Tl4SiSe4's band gap is around 1.7 eV. The conduction band of Cu2PbSiS4 lies approximately 1.69 eV above its valence band. Na2Ba6Si46 is a metal, with no band gap. With a band gap of about 3.27 eV, Na2In2SiS6 is a wide-gap material. Al2SiO5 (Eg = 9.4 eV) is an insulator. IrSi3 is a metal (Eg = 0 eV).